- U (6s, for U): core-level binding energy (lab-measured) 43.9 eV
- SnO2 (film, 1s, lattice oxygen, for O): core-level binding energy (lab-measured) 531.1 eV
- MgFe2O4 (Fd-3m, powder, spinel, Mg 1s, octahedral component, nanocrystalline powder, for Mg): core-level binding energy (lab-measured) 1304.6 eV
- SiN0.36 (amorphous, film, N 1s peak maximum, hydrogenated film, referenced to Ar 2p3/2 set at 242 eV, for N): core-level binding energy (lab-measured) 397.2 eV
- PbS (4f7/2, for Pb): core-level binding energy (lab-measured) 137.7 eV
- ZnO (film, As 2p, As diffused from GaAs substrate, annealed at 700 C, for As): core-level binding energy (lab-measured) 1325 eV
- CaWO4 (I41/a, scheelite, O 1s, C 1s at 284.8 eV, for O): core-level binding energy (lab-measured) 530.31 eV
- Nb (2p3/2, for Nb): core-level binding energy (lab-measured) 2368.2 eV
- C3N4 (powder, graphitic, 1s, C-N=C nitrogen, for N): core-level binding energy (lab-measured) 398.49 eV
- K (2p3/2, for K): core-level binding energy (lab-measured) 295 eV
- Ag0.91Au0.09 (4f5/2, for Au): core-level binding energy (lab-measured) 87.5 eV
- FeGa2O4 (O 1s, for O): core-level binding energy (lab-measured) 531.2 eV
- MoO3 (film, 3d5/2, in 30 mol% MoO3/WO3 composite film, for Mo): core-level binding energy (lab-measured) 233.22 eV
- KF (1s, for F): core-level binding energy (lab-measured) 683.7 eV
- V (2p3/2 (L3), for V): core-level binding energy (lab-measured) 512 eV
- Ag0.75Au0.25 (4f7/2, for Au): core-level binding energy (lab-measured) 84 eV
- K (3s, for K): core-level binding energy (lab-measured) 35 eV
- Au (polycrystal, 4f7/2, relative to Fermi energy, for Au): core-level binding energy (lab-measured) 84 eV
- Au (4p1/2, for Au): core-level binding energy (lab-measured) 642.7 eV
- As2S4 (3d, for As): core-level binding energy (lab-measured) 44.3 eV
- WO3 (film, 4f5/2, electrodeposited, possibly partly hydrated, for W): core-level binding energy (lab-measured) 37.6 eV
- DyVO4 (3d5/2, for Dy): core-level binding energy (lab-measured) 1296.7 eV
- SiO2 (1s, C 1s at 284.8 eV, for O): core-level binding energy (lab-measured) 532.9 eV
- Sr (3d5/2, for Sr): core-level binding energy (lab-measured) 133.7 eV
- Te (4d, for Te): core-level binding energy (lab-measured) 40.26 eV
- FeAl2O4 (O 1s, for O): core-level binding energy (lab-measured) 531.7 eV
- Au (4d5/2 (N5), for Au): core-level binding energy (lab-measured) 334 eV
- Ti (3p3/2, for Ti): core-level binding energy (lab-measured) 32.6 eV
- Ba0.9Ce0.1MnO3 (powder, 2H hexagonal perovskite, O 1s, lattice oxygen component; minor secondary phases present, for O): core-level binding energy (lab-measured) 529 eV
- WS2 (film, 4f7/2, after 120 s Ar etch, for W): core-level binding energy (lab-measured) 31.5 eV
- BN (monolayer, hexagonal, 1s, monolayer on Cu foil, for N): core-level binding energy (lab-measured) 398.2 eV
- Nd (M4, for Nd): core-level binding energy (lab-measured) 1000 eV